Measured properties

## AlN (298.15 K)
Experimental results
formation enthalpy: -76 kcal/mol